Reported measurements

## C (Fd-3m, diamond, natural diamond)
Lab-measured results
electron mobility: 2000 cm²/(V s)

## GaP (near-intrinsic impurity level, 500 K)
Lab-measured results
electron mobility: 80 cm²/(V s)

## GaAs (2.8e+07 carriers per cm³, semi-insulating, LEC-grown wafer, Hall)
Lab-measured results
electron mobility: 7000 cm²/(V s)

## Ti0.85Nb0.15O2 (film, 2.4e+21 carriers per cm³, epitaxial on SrTiO3(100), sputtered, degenerate n-type)
Lab-measured results
electron mobility: 7.9 cm²/(V s)

## ZnO (film, 298 K)
Lab-measured results
electron mobility: 400 cm²/(V s)

## In2O3 (film, Mo-doped, spray deposited, Hall)
Lab-measured results
electron mobility: 34 cm²/(V s)

## GaAs (2.9e+18 carriers per cm³, n-type, Si-doped, compensation 0.39, Hall, 110 K)
Lab-measured results
electron mobility: 1530 cm²/(V s)

## PbSe (intrinsic, 298 K)
Lab-measured results
electron mobility: 1500 cm²/(V s)

## SiC (P63mc, 6e+17 carriers per cm³, 6H, n-type, sublimation-grown bulk)
Lab-measured results
electron mobility: 150 cm²/(V s)

## InGaZn4O7 (amorphous, film, 1.2e+20 carriers per cm³, n-type, nominal target composition, film Zn content differs, Hall, 298 K)
Lab-measured results
electron mobility: 20.9 cm²/(V s)

## InN (film, 5.5e+16 carriers per cm³, n-type, reactive-ion sputtered, Hall)
Lab-measured results
electron mobility: 2700 cm²/(V s)

## PbTe (Fm-3m, rock-salt, 300 K)
Lab-measured results
electron mobility: 1730 cm²/(V s)

## Si (Fd-3m, diamond)
Lab-measured results
electron mobility: 1417 cm²/(V s)

## SiC (P63mc, 6H, along a, 300 K)
Lab-measured results
electron mobility: 350 cm²/(V s)

## Cd3As2 (2e+18 carriers per cm³, tetragonal, n-type, approximate, Hall, 297 K)
Lab-measured results
electron mobility: 15000 cm²/(V s)

## GaAs (300 K)
Lab-measured results
electron mobility: 8900 cm²/(V s)